Experimental results

- Te (along c, 303 K): linear thermal expansion coefficient (measured) -1.52 10⁻⁶/K
- BeO (P63mc, wurtzite, 298 to 373 K): linear thermal expansion coefficient (measured) 5.5 10⁻⁶/K
- Al2O3 (rhombohedral, 293 to 2273 K): linear thermal expansion coefficient (measured) 9.5 10⁻⁶/K
- Ta2O5 (α, 300 K): linear thermal expansion coefficient (measured) 1.4 10⁻⁶/K